When NaI (for Na) is measured, the vacancy migration energy is 0.58 eV.